{"formula": "SrLaGa3O7 (gehlenite type, tetragonal, slightly off-stoichiometric Czochralski crystal)", "source": "experimental", "melting point [°C]": 1760}
{"formula": "Bi (trigonal)", "source": "experimental", "melting point [°C]": 271}
{"formula": "ZrC", "source": "experimental", "melting point [°C]": 3530}
{"formula": "Na3Al2(PO4)3 (incongruent)", "source": "experimental", "melting point [°C]": 680}